Values from experiment

When YbBa2Cu3O7 (oxygen deficiency delta unspecified; Curie-Weiss fit) is measured, the Curie-Weiss temperature is -9.49 K.